Laboratory data

composition, source, melting point [K]
U, lab-measured, 1420
AgCl, lab-measured, 729
TeI4 (in sealed tube), lab-measured, 533
"Cu0.934Ge0.066 (α(Cu) solid solution, liquidus temperature)", lab-measured, 1310
RbNbCl6, lab-measured, 667
Cu2CdGeSe4, lab-measured, 1110
V (uncertain), lab-measured, 2160
"Hg (solid, IPTS-68 scale)", lab-measured, 234
S (equilibrium sulfur), lab-measured, 392
TiC (approximate), lab-measured, 3410
YI3, lab-measured, 1240
Be3N2 (hexagonal), lab-measured, 2470